Measured properties

| composition | density [g/cm³], lab-measured |
|---|---|
| AlAsO4 (trigonal, 298 K) | 3.2 |
| LuAlO3 (Pnma, perovskite, Ce-doped) | 8.3 |
| PdF2 (293 K) | 5.8 |
| ZnAl2O4 (Fd-3m, gahnite, cubic spinel, mineral, specific gravity) | 4.6 |
| MnFe2(PO4)2(OH)2(H2O)8 (laueite) | 2.5 |
| Tl4PbI6 (Pbam) | 6.7 |
| Na2B4O7(H2O)10 (borax, given as specific gravity) | 1.7 |
| PbCl2 (Pnma, cotunnite) | 6 |
| Eu3Fe5O12 (Ia-3d, garnet) | 6.3 |
| Zn2(AsO4)(OH) (adamite) | 4.4 |
| As (gray, 293 K) | 5.7 |
| CuTmSe2 (P-3, trigonal) | 7 |
| Ho (293 K) | 8.8 |
| ZrO2 (ceramic, approximate value) | 6.1 |
| Na3MgCO3PO4 (bradleyite, 293 K) | 2.7 |
| Fe3Al2Si3O12 (garnet, 298 K) | 4.3 |